Laboratory data

CsBr (cubic, 295 K) by measurement -> density 4.4353 g/cm³
Pu (Fm-3m, delta, fcc, calculated from unit cell, 593 K) by measurement -> density 15.92 g/cm³
VOF2 (293 K) by measurement -> density 3.396 g/cm³
Yb (Im-3m, γ, body-centered cubic, 1036 K) by measurement -> density 6.57 g/cm³
MgSn(OH)6 (Pn-3, schoenfliesite, X-ray density from cell) by measurement -> density 3.483 g/cm³
K3PO4 (298 K) by measurement -> density 2.6 g/cm³
TlI (red cubic) by measurement -> density 7.45 g/cm³
Sc (at STP) by measurement -> density 2.989 g/cm³
KCl (crystal at melting point, 1049 K) by measurement -> density 1.766 g/cm³
W2B5 by measurement -> density 13 g/cm³
BeAl2O4 (chrysoberyl, natural alexandrite, Burma) by measurement -> density 3.71 g/cm³
NaAl11O17 (P63/mmc, β-alumina, Na2O-rich, 6.2-6.8% Na2O) by measurement -> density 3.25 g/cm³
Fe2SiO4 (700 K) by measurement -> density 4.348 g/cm³
CoSe2 (Pnnm, marcasite, from X-ray cell) by measurement -> density 7.23 g/cm³
Mn (β, A13, 298 K) by measurement -> density 7.24 g/cm³
Ce (fcc, 293 K) by measurement -> density 6.9 g/cm³